{"formula": "CsCl (Fm-3m, β (B1), above 730 K)", "source": "experimental", "unit cell": "a = 7.1 Å"}
{"formula": "TlMgFeF6 (Fd-3m, RbNiCrF6 type)", "source": "experimental", "unit cell": "a = 10.31 Å"}
{"formula": "PrSF (P4/nmm, powder, PbFCl type)", "source": "experimental", "unit cell": "c = 6.88 Å"}
{"formula": "Bi3Ni (orthorhombic)", "source": "experimental", "unit cell": "a = 8.88 Å, b = 4.11 Å, c = 11.48 Å"}
{"formula": "CaCuSiO4(H2O) (stringhamite)", "source": "experimental", "unit cell": "a = 5.03 Å, b = 16.14 Å, c = 5.34 Å"}
{"formula": "Na(UO2)(SO4)(OH)(H2O)2 (plášilite)", "source": "experimental", "unit cell": "a = 8.7 Å, b = 13.82 Å, c = 7.04 Å"}
{"formula": "(N2H6)3Zr2F14", "source": "experimental", "unit cell": "a = 5.67 Å, b = 10.98 Å, c = 10.6 Å"}
{"formula": "Sc2O3", "source": "experimental", "unit cell": "a = 9.86 Å"}
{"formula": "NH4NO3 (V)", "source": "experimental", "unit cell": "a = 7.98 Å"}
{"formula": "ScNi4B4 (I41/amd, 298 K)", "source": "experimental", "unit cell": "a = 7.75 Å"}
{"formula": "ThO2 (Fm-3m, C1 (fluorite or antifluorite type))", "source": "experimental", "unit cell": "a = 5.58 Å"}
{"formula": "Sr3Sc(PO4)3 (I-43d, powder, eulytite)", "source": "experimental", "unit cell": "a = 10.07 Å"}
{"formula": "Cu2S (I, high-digenite, cubic, 738 K)", "source": "experimental", "unit cell": "a = 5.72 Å"}
{"formula": "YbSi2 (P6/mmm, AlB2 type, nominal composition, probably Si-deficient, along a)", "source": "experimental", "unit cell": "a = 3.77 Å"}
{"formula": "K2RbC60 (fcc)", "source": "experimental", "unit cell": "a = 14.3 Å"}
{"formula": "Yb2Fe3O7 (P63/mmc, (2,1)-type)", "source": "experimental", "unit cell": "c = 28.33 Å"}
{"formula": "Nb0.798Al0.202 (Pm-3n, A15)", "source": "experimental", "unit cell": "a = 5.2 Å"}
{"formula": "LaTl3 (hexagonal)", "source": "experimental", "unit cell": "a = 3.45 Å, c = 5.52 Å"}
{"formula": "InBi (P4/nmm, tetragonal PbO (B10) type)", "source": "experimental", "unit cell": "c = 4.78 Å"}
{"formula": "Th2N1.5O0.5Sb (I4/mmm, (Na0.25Bi0.75)2O2Cl type)", "source": "experimental", "unit cell": "a = 4.04 Å, c = 13.18 Å"}
{"formula": "TlMnF3 (cubic perovskite)", "source": "experimental", "unit cell": "a = 4.25 Å"}
{"formula": "Ca5(PO4)3F (fluorapatite)", "source": "experimental", "unit cell": "a = 9.37 Å"}
{"formula": "Zn0.5Mn0.5Se (P63mc, wurtzite, quenched from 900 C)", "source": "experimental", "unit cell": "a = 4.09 Å, c = 6.67 Å"}
{"formula": "Ti5Si3 (P63/mcm, Mn5Si3 type)", "source": "experimental", "unit cell": "a = 7.43 Å"}
{"formula": "Ga3Lu (Pm-3m, Cu3Au type)", "source": "experimental", "unit cell": "a = 4.19 Å"}
{"formula": "NbFeB (hexagonal, precipitates in Nd-Fe-B magnets)", "source": "experimental", "unit cell": "a = 6 Å, c = 3.2 Å"}
{"formula": "HgAl2S4 (tetragonal, chalcopyrite type)", "source": "experimental", "unit cell": "a = 5.51 Å"}
{"formula": "Co2TiAl (Fm-3m, polycrystal, L21 Heusler)", "source": "experimental", "unit cell": "a = 5.85 Å"}
{"formula": "Po (cubic, 283 K)", "source": "experimental", "unit cell": "a = 3.35 Å"}
{"formula": "EuBa2Cu3O6.59 (tetragonal)", "source": "experimental", "unit cell": "a = 3.86 Å, c = 11.73 Å"}
{"formula": "LuH0.20 (300 K)", "source": "experimental", "unit cell": "a = 3.52 Å, c = 5.61 Å"}
{"formula": "Al66.8Pd21.2Ru12.0 (Fm-3, 1/0 cubic approximant)", "source": "experimental", "unit cell": "a = 15.61 Å"}